composition & method & stacking-fault energy [J/m²] \\
\hline
SiC (P63mc, 6H, intrinsic fault, crystal deformed at 1300 °C) & experiment & 0.0029 \\
Co & experiment & 0.02 \\